composition, source, Curie-Weiss temperature [K]
YbNiSi3, experimental, -10
Er3Ni7B2, experimental, -7
HoRh2Si2, experimental, 3
Ce3Si, experimental, -60
"Co0.99Ni0.01Sb3 (polycrystal, undoped CoSb3 susceptibility subtracted)", experimental, -20
"DyCrO3 (Pnma, Cr sublattice)", experimental, -35
Tb0.4Dy0.6Al2, experimental, 84
FeSO4, experimental, -39
"LaC82 (endohedral fullerene La@C82, fit over 5-200 K at 5 T)", experimental, 0.89
"Tm (hexagonal, in the basal plane)", experimental, -17
YbOs2Si2, experimental, -21
CoCl2 (layered hexagonal), experimental, 38